Reported measurements

[measured] PbZrO3 (film, perovskite, polycrystalline, 260-270 nm film on Pt/mica, Weibull 63.2%): breakdown field = 590.5 kV/cm
[measured] CaTiO3 (ceramic): breakdown field = 193 kV/cm
[measured] Pb0.9La0.1(Zr0.52Ti0.48)O3 (film): breakdown field = 3400 kV/cm
[measured] C (diamond, 298 K): breakdown field = 10000 kV/cm
[measured] Al2O3 (R-3c, ceramic, corundum, 60 Hz AC rms, 0.13 cm thick, 99.9% pure, 15-45 um grains): breakdown field = 200.7 kV/cm
[measured] Ba0.4Sr0.6TiO3 (ceramic, grain size 0.5 um): breakdown field = 243 kV/cm
[measured] Bi1.5Zn0.75Mg0.25Nb0.75Ta0.75O7 (ceramic, pyrochlore): breakdown field = 650 kV/cm
[measured] MgTiO3 (50 Hz AC, maximum value, 293 K): breakdown field = 100 kV/cm